Experiment gives CrC (Fm-3m, NaCl type) a unit cell of a = 4.03 Å. Experiment gives Ca7Si2P2O16 a unit cell of a = 21.8 Å, c = 21.57 Å. Experiments find that Ba3Ga3N5 (monoclinic) has a unit cell of a = 16.801 Å, b = 8.33 Å, c = 11.623 Å. Experiment gives HgS (cinnabar type (B9)) a unit cell of a = 4.16 Å, c = 9.52 Å. Experiments find that VH0.82 (β, body-centred tetragonal) has a unit cell of a = 3 Å, c = 3.31 Å. Experiment gives CuSiF6(H2O)4 (monoclinic) a unit cell of a = 5.36 Å, b = 9.64 Å, c = 7.22 Å. Experiment gives Fe0.894O (Fm-3m, wüstite, NaCl type, 52.81 at.% O) a unit cell of a = 4.281 Å. Experiments find that PbBaSrYCu3O8.40 (polycrystal, Pb2212, tetragonal, annealed in O2) has a unit cell of a = 3.857 Å, c = 27.84 Å. Experiment gives GeO2 (P42/mnm, rutile) a unit cell of a = 4.395 Å, c = 2.859 Å. Experiment gives LaCoO3 (R-3c, perovskite) a unit cell of a = 5.445 Å, c = 13.093 Å. Experiments find that GdCa2Fe3Si2O12 (Ia-3d, garnet) has a unit cell of a = 12.222 Å. Experiments find that CuAlAsO5 (urusovite) has a unit cell of a = 7.335 Å.